Li₂CdSnS₄
Band gap: 3.26 eV

Ag₂ZnGeS₄
Band gap: 2.5 eV